{"formula": "Fe0.725Co0.275 (for Co, 1333 to 1583 K)", "source": "experimental", "activation energy of diffusion [kJ/mol]": 266.3}
{"formula": "UO2 (for Pu, 1473 to 1773 K)", "source": "experimental", "activation energy of diffusion [kJ/mol]": 407.4}